When GaAs ((100) face, c(4x4) reconstructed surface) is measured, the ionisation energy is 5.2 eV.